Experimental results

RbIn(SO4)2(H2O)3 (at 589 nm, greatest principal value) by measurement -> refractive index 1.556
Ca4B10O19(H2O)20 (at 589 nm, tertschite, greatest principal value) by measurement -> refractive index 1.517
MgAl2O4 (at 589.3 nm, 300 K) by measurement -> refractive index 1.718
SiO2 (amorphous, electronic long-wavelength limit, extrapolated from dispersion) by measurement -> refractive index 1.4506
Na0.482Ca0.518Al1.518Si2.482O8 (at 589 nm, plagioclase (labradorite), low-temperature, middle principal value) by measurement -> refractive index 1.5575
ZnSe (at 548 nm) by measurement -> refractive index 2.66
ZnSe (mid-infrared, 3-5 um band) by measurement -> refractive index 2.4331
Be3Al2Si6O18 (at 589 nm, beryl, colourless, along c, 293 K) by measurement -> refractive index 1.569
Mg6Cr2(CO3)(OH)16(H2O)4 (at 589 nm, stichtite, along c) by measurement -> refractive index 1.518
RbAlSi3O8 (at 589 nm, feldspar, sanidine-like, least principal value) by measurement -> refractive index 1.524
MgAl2(PO4)2(OH)2(H2O)8 (P-1, at 589 nm, gordonite, least principal value) by measurement -> refractive index 1.534
LiNbO3 (trigonal (3m), in the basal plane) by measurement -> refractive index 2.3
NaFe(SO4)2(H2O)6 (at 589 nm, amarillite, middle principal value) by measurement -> refractive index 1.555
CuPbFe2(SO4)2(OH)6(H2O) (at 589 nm, beaverite, along c) by measurement -> refractive index 1.79
MgF2 (P42/mnm, at 589 nm, sellaite, relative to air, in the basal plane) by measurement -> refractive index 1.378
MgSeO4(H2O)6 (at 486 nm, middle principal value) by measurement -> refractive index 1.4965